Experimental results

## Dy (hcp)
Experimental results
Poisson's ratio: 0.24